Reported measurements

formula	electron affinity (experimental) [eV]
ZnTe (F-43m, zincblende, 300 K)	3.53
SiO2 (amorphous, film, thermally grown oxide)	0.95
C (Fd-3m, diamond, type IIb)	0.9
C (Fd-3m, diamond, H-terminated surface)	-1.5
SnS2 (slight surface contamination, possible band bending, 300 K)	4.16
C (diamond, oxygen-terminated surface, approximate)	1.7
C ((111) face, diamond, bare 2x1 reconstructed surface)	0.35
InSb (approximate value)	4.59